Laboratory data

In the laboratory, ZnSe (acceptor, approximate ionization energy, for N) shows a defect level above the valence band of 120 meV.
In the laboratory, CuInSe2 (chalcopyrite, acceptor, for In vacancy) shows a defect level above the valence band of 50 meV.
According to lab measurements, SiC (P63mc, 4H, acceptor, Si site, for B) has a defect level above the valence band of 280 meV.
According to lab measurements, GaAs (acceptor, ground state, for Zn) has a defect level above the valence band of 31 meV.
In the laboratory, GaAs (acceptor, for Si, 20 K) shows a defect level above the valence band of 34.8 meV.
According to lab measurements, Ge (acceptor, ionization energy, for Cu) has a defect level above the valence band of 43.21 meV.